Laboratory data

## PbSe (direct transitions, extrapolated absorption edge, optical absorption, 300 K)
Measured results
optical gap: 0.29 eV

## Be0.08Mg0.52Zn0.40O (film)
Measured results
optical gap: 5.11 eV

## Ge2Sb2Te5 (amorphous, film, as-prepared, flash evaporated, about 200 nm thick)
Measured results
optical gap: 0.65 eV

## Si (optical absorption, 300 K)
Measured results
optical gap: 1.2 eV

## C0.82H0.18 (amorphous, film, a-C:H, 86% sp3, Tauc extrapolation)
Measured results
optical gap: 1.6 eV

## WO3 (diffuse reflectance derivative fitting)
Measured results
optical gap: 2.71 eV

## TlCl (indirect 1s exciton energy (zero-phonon), below the band gap by the exciton binding energy, wavelength-modulated absorption, 4.2 K)
Measured results
optical gap: 3.23 eV

## ZnO (film, direct allowed, polycrystalline sol-gel spin-coated film, Tauc plot)
Measured results
optical gap: 3.34 eV

## PbTe (edge taken at absorption coefficient about 100 cm-1, low resolution, optical transmission, 298 K)
Measured results
optical gap: 0.32 eV

## HgGa2S4 (edge interpreted as indirect, 300 K)
Measured results
optical gap: 2.79 eV

## As (amorphous, bulk, vapour transported, 300 K)
Measured results
optical gap: 1.4 eV

## Cu2ZnSiS4 (powder, α, approximate, edge from α/β mixture, diffuse reflectance)
Measured results
optical gap: 3.0 eV

## Zn0.97Co0.03O (film, wurtzite, direct, film on glass deposited at 450 °C, optical transmittance fit)
Measured results
optical gap: 3.1 eV

## PbZr0.52Ti0.48O3 (powder, perovskite, annealed at 500 °C, 10 °C/min; ZrO2 impurity; fit 3.10-3.76 eV, diffuse reflectance Tauc plot)
Measured results
optical gap: 3.13 eV

## CdS (powder, cubic, direct, n-type, diffuse reflectance)
Measured results
optical gap: 2.4 eV

## CuIn0.52Al0.48Se2 (film, absorber layer in photovoltaic device)
Measured results
optical gap: 1.67 eV

## SnS2 (amorphous, film, chemically deposited, before annealing)
Measured results
optical gap: 2.41 eV

## InN (film, 5e+19 carriers per cm³, hexagonal, direct transition assumed, heavily n-type, weak metallic In phase present, optical absorption)
Measured results
optical gap: 0.89 eV

## ZnFe2O4 (absorption edge at 653 nm)
Measured results
optical gap: 1.9 eV

## VO2 (film, indirect, 0.34 at.% W-doped, 180 nm film on sapphire, ellipsometry, 298 K)
Measured results
optical gap: 0.22 eV

## Sn0.925Mg0.075O2 (film, direct-gap plot, spin-coated on quartz, nominal Mg content, transmission Tauc plot)
Measured results
optical gap: 3.7 eV

## K4Nb6O17 (from absorption edge at 348 nm, diffuse reflectance UV-Vis)
Measured results
optical gap: 3.55 eV

## CdS (film, hexagonal, direct-gap extrapolation of alpha^2; slightly Cd-rich film, 2% P, UV/Vis absorption)
Measured results
optical gap: 2.3 eV

## CdP2 (optical measurements)
Measured results
optical gap: 2.0 eV